Values from experiment

Measurements on Se (hexagonal, 298.15 K) yield a standard entropy of 42 J/(mol K). Measurements on FeSi (P213, 298.15 K) yield a standard entropy of 45 J/(mol K). By experiment, one obtains for W (298.15 K) a standard entropy of 33 J/(mol K). By experiment, one obtains for PbTe (298 K) a standard entropy of 110 J/(mol K). Measurements on Ti (α, 298 K) yield a standard entropy of 31 J/(mol K). Measurements on Sr2SiO4 (298 K) yield a standard entropy of 153 J/(mol K). Measurements on CaNb2O6 (298.15 K) yield a standard entropy of 167 J/(mol K). By experiment, one obtains for CdS (hexagonal, 298.16 K) a standard entropy of 68 J/(mol K). By experiment, one obtains for SrO (Fm-3m, B1, 298 K) a standard entropy of 56 J/(mol K). Measurements on HgO (red, hexagonal, 298 K) yield a standard entropy of 74 J/(mol K). By experiment, one obtains for Re2O7 (298 K) a standard entropy of 208 J/(mol K). Measurements on MnSi (298 K) yield a standard entropy of 46 J/(mol K). Measurements on Na2SO4(H2O)7 (298 K) yield a standard entropy of 412 J/(mol K). By experiment, one obtains for Ti (298 K) a standard entropy of 31 J/(mol K). By experiment, one obtains for NaAl2(AlSi3O10)(OH)2 (paragonite, 298 K) a standard entropy of 277 J/(mol K). Measurements on AgNO3 (298.15 K) yield a standard entropy of 141 J/(mol K). Measurements on Cr5Si3 (298.15 K) yield a standard entropy of 158 J/(mol K). Measurements on PbS (galena, 298 K) yield a standard entropy of 91 J/(mol K). By experiment, one obtains for MgCO3 (R-3c, magnesite, 298.15 K) a standard entropy of 66 J/(mol K). Measurements on C (graphite, 298 K) yield a standard entropy of 5.8 J/(mol K). Measurements on SrWO4 (tetragonal) yield a standard entropy of 138 J/(mol K). By experiment, one obtains for Fe2Ti a standard entropy of 74 J/(mol K). Measurements on XeF6 (I) yield a standard entropy of 210 J/(mol K). Measurements on Se (298 K) yield a standard entropy of 42 J/(mol K). Measurements on GeI2 (298 K) yield a standard entropy of 134 J/(mol K). Measurements on Mn5Si3 (298 K) yield a standard entropy of 239 J/(mol K). Measurements on Ta2O5 (298 K) yield a standard entropy of 142 J/(mol K). Measurements on Mg2Al3(AlSi5O18)(H2O) (hydrous cordierite, 298.15 K) yield a standard entropy of 466 J/(mol K). By experiment, one obtains for LiHF2 a standard entropy of 71 J/(mol K). By experiment, one obtains for Bi2O3 (298.15 K) a standard entropy of 151 J/(mol K). Measurements on MgCO3 (298 K) yield a standard entropy of 66 J/(mol K). Measurements on Ca3Al2Si3O12 (grossular, natural sample, about 0.4 wt% impurity oxides, 298 K) yield a standard entropy of 259 J/(mol K).